composition & method & Curie temperature [K] \\
\hline
Dy (ferromagnetic to helical transition) & experiment & 85 \\
CeCo4B (P6/mmm, CeCo4B type) & experiment & 297 \\
Ce2Fe23B3 (I-43d) & experiment & 613 \\
La0.8Sr0.2MnO3 (perovskite) & experiment & 316 \\
La0.1Bi0.9MnO3 & experiment & 95 \\
Ga0.91Mn0.09As (film, as grown, unannealed; composition from total Mn concentration) & experiment & 90 \\
Y3Fe5O12 (garnet) & experiment & 550.41 \\
CrO1.84F0.16 (P42/mnm, rutile (cassiterite) type) & experiment & 213 \\
Fe & experiment & 1043 \\
Dy4Sb3 (I-43d, anti-Th3P4 type, antiferromagnetic to ferromagnetic transition) & experiment & 21 \\
TbFe10Mo2 (I4/mmm, ThMn12 type) & experiment & 390 \\
TbGa (Cmcm, CrB type) & experiment & 155 \\
Ce4Sb3 (I-43d, Th3P4 type) & experiment & 3.9 \\
Nd0.5Sr0.5MnO3 (charge-ordered below 158 K) & experiment & 255 \\
FeBO3 (R-3c, calcite type, weak ferromagnet) & experiment & 348 \\
GdFe2 & experiment & 785 \\